## Tb3Ga5O12 (at 589 nm)
Experimental results
refractive index: 1.971

## LiTaO3 (R3c, at 450 nm, along c, 298 K)
Experimental results
refractive index: 2.2468